- ZrH2 (tetragonal, 298 K): unit cell (measured) c = 4.45 Å
- La (α, hexagonal, 293 K): unit cell (measured) a = 3.77 Å, c = 12.16 Å